Reported measurements

Task: give the experimental result for C1.45Y0.9Zr0.1 (I-43d, D5c).
Answer: superconducting temperature 13 K

Q: What superconducting temperature has been measured for Bi2Sr2CaCu2O8 (film, Bi-2212, onset, approximate, laser-transferred film on MgO annealed in O2, composition close to 2212)?
A: 90 K.

Q: What superconducting temperature has been measured for LaO0.89F0.11FeAs?
A: 32 K.

Task: give the experimental result for TlBa2Ca3Cu4O11 (Tl1234, oxygen-deficient).
Answer: superconducting temperature 121 K